| composition | standard entropy [J/(mol K)], lab-measured |
|---|---|
| SiO2 (amorphous) | 47 |